Reported measurements

Experiment gives Se (amorphous, for Te) an activation energy of diffusion of 0.53 eV.